Laboratory data

Pt (dilute, for Fe) by measurement -> activation energy of diffusion 243 kJ/mol